compound & method & breakdown field [MV/cm] \\
\hline
TiO2 (ceramic, sintered, density 4.0 g/cm3) & experiment & 0.04 \\
RbI (rms optical field, 30 ps laser pulses, bulk) & experiment & 3.4 \\
SiC (P63mc, 4H) & experiment & 3.18 \\
C (diamond) & experiment & 8 \\
SiC (P63mc, 3e+16 carriers per cm³, 6H, n-type, donor density 3e16 cm-3, along c, 298 K) & experiment & 3 \\
SiO2 (amorphous, film, mean, rapid thermal oxide grown 1150 C 20 s) & experiment & 10.1 \\
Al2O3 (approximate value, 298 K) & experiment & 0.35 \\
Na3AlF6 & experiment & 1 \\
Si3N4 (amorphous, film, 298 K) & experiment & 10 \\
AlN (ceramic) & experiment & 0.51 \\
Al2O3 (ceramic, 99.7% Al2O3 + 0.25% MgO, 0.2% porosity, 293 K) & experiment & 0.3 \\
SiC (P63mc, 4H, 298 K) & experiment & 4 \\
KAl2(AlSi3O10)(OH)2 (muscovite, dc, thinner of two samples, 293 K) & experiment & 10.1 \\
GaP (maximum reported value, 300 K) & experiment & 1 \\
SrTiO3 (film, 300 nm sol-gel film on Pt/Si) & experiment & 3.5 \\
TiO2 (I41/amd, film, anatase, approximate; Pt-gated MOS capacitor on Si, accumulation bias, thin interfacial SiO2 present) & experiment & 3.2 \\
Si3N4 (amorphous, film, photo-CVD film) & experiment & 4 \\
SiO2 (amorphous, film, CVD from SiCl2H2 + N2O at 900 °C, contains some Cl) & experiment & 10 \\
NaCl (doped with 0.001 mole fraction MnCl2, mean, 8 ms and 70 us impulses, 373 K) & experiment & 1.37 \\
HfO2 (film) & experiment & 3 \\
SiC (4H) & experiment & 2.9 \\
NaCl (at 10600 nm, laser-induced, optical field) & experiment & 1.95 \\
NaCl (dc, 0.002 cm thick, along [100], 298 K) & experiment & 2.5 \\
BeO (ceramic, sintered, density 2.8 g/cm3) & experiment & 0.15 \\